Measurements on Y4.67(SiO4)3O (P63/m, apatite) yield a density of 4.39 g/cm³. By experiment, one obtains for Ti a density of 4.4869 g/cm³. Measurements on LuB4 yield a density of 7.515 g/cm³. Measurements on Sb2O4 (artificial, from specific gravity) yield a density of 6.64 g/cm³.